Values from experiment

In | lab-measured | superconducting temperature 3.3 K
Tl2Ba2CuO6 (tetragonal) | lab-measured | superconducting temperature 80 K
Nb3Ge (cubic) | lab-measured | superconducting temperature 23.2 K
Pb (zero resistance) | lab-measured | superconducting temperature 7.2 K
B4Rh4Tm (B4LuRh4 type) | lab-measured | superconducting temperature 5.4 K
Zr65Cu35 (amorphous) | lab-measured | superconducting temperature 1.7 K
Tl2Ba2CuO6 (Tl2201) | lab-measured | superconducting temperature 90 K
Ir2Th | lab-measured | superconducting temperature 6.5 K
Bi2Sr2CaCu2O8 (Bi2212, nominal oxygen content) | lab-measured | superconducting temperature 90 K
PbMo6S8 (Chevrel phase) | lab-measured | superconducting temperature 14 K
Mo (approximate, rounded value) | lab-measured | superconducting temperature 1 K
RuSr2SmCu2O8 (P4/mbm, oxygen-deficient) | lab-measured | superconducting temperature 12 K